LiAlSi2O6 (C2/c, spodumene (clinopyroxene)) was studied experimentally, and its density equals 3.176 g/cm³. As measured, LiTaO3 (R3c) is found to have a density of 7.45 g/cm³. As measured, Hg (solid) is found to have a density of 14.26 g/cm³. As measured, S (native sulfur) is found to have a density of 2.07 g/cm³. BaB6 (cubic) was studied experimentally, and its density equals 4.32 g/cm³. As measured, CaMg(CO3)2 (R-3, dolomite, given as specific gravity) is found to have a density of 2.8 g/cm³. As measured, MnAl2O4 is found to have a density of 4.12 g/cm³. Fe3O4 (magnetite) was studied experimentally, and its density equals 5.197 g/cm³. Yb0.33TaO3 (perovskite, from unit-cell volume) was studied experimentally, and its density equals 8.567 g/cm³. As measured, SbTaO4 (stibiotantalite) is found to have a density of 7.5 g/cm³. As measured, Ca5Si6O17(H2O)9 (tobermorite) is found to have a density of 2.2 g/cm³. NiAs (nickeline, specific gravity of natural mineral) was studied experimentally, and its density equals 7.8 g/cm³.